Measured properties

formula & method & Frenkel pair formation energy [eV] \\
\hline
SrCl2 (Fm-3m, fluorite, anion Frenkel pair, well below Tc, for Cl) & experiment & 1.9 \\
SrF2 (anion Frenkel, for F) & experiment & 2.5 \\
AgCl (Fm-3m, rocksalt, Debye-Hückel defect interactions included, for Ag) & experiment & 1.6 \\
CaF2 (for F) & experiment & 2.7 \\
TiO2 (P42/mnm, rutile, cation Frenkel enthalpy, derived from Nb-doped conductivity data at only two temperatures, for Ti) & experiment & 4.7 \\
CaF2 & experiment & 2.7 \\
Cu (after electron irradiation, from stored energy per resistivity recovery, for Cu) & experiment & 4.2 \\
UO2 (for O) & experiment & 3.4 \\
AgI (β, for Ag) & experiment & 0.69 \\
Al (after electron irradiation, from stored energy per resistivity recovery, for Al) & experiment & 3.7 \\
BaF2 (for F) & experiment & 1.9 \\
ZnSb (assuming all carrier changes come from Frenkel defects, for Zn) & experiment & 0.5 \\